Reported measurements

- H2 (solid, para-hydrogen, limit T to 0 K, calorimetric): Debye temperature (lab-measured) 122 K
- CdSnAs2 (chalcopyrite, calorimetric, 290 K): Debye temperature (lab-measured) 195 K
- RbCl (limit T to 0 K, calorimetric): Debye temperature (lab-measured) 165 K
- Gd0.7Ca0.3MnO3 (polycrystal, orthorhombic perovskite, sol-gel sample, average crystallite size about 42 nm, approximate value, calorimetric): Debye temperature (lab-measured) 545 K
- LuIn3 (Pm-3m, AuCu3 type, Bloch-Grüneisen fit to resistivity, resistivity): Debye temperature (lab-measured) 151 K
- NH4Cl (solid, counted per ion, not per atom, elastic): Debye temperature (lab-measured) 278 K
- EuS (Fm-3m, cubic): Debye temperature (lab-measured) 280 K
- K (fit to specific heat near half the Debye temperature, calorimetric): Debye temperature (lab-measured) 99 K
- NiSe2 (low-temperature limit, near 0 K, calorimetric): Debye temperature (lab-measured) 297 K
- Ag (from elastic data via Debye continuum formula, elastic): Debye temperature (lab-measured) 214 K
- Nb3Al (Pm-3n, A15): Debye temperature (lab-measured) 283 K
- Ar (solid, fit where Cv is about half the Dulong-Petit value, calorimetric): Debye temperature (lab-measured) 85 K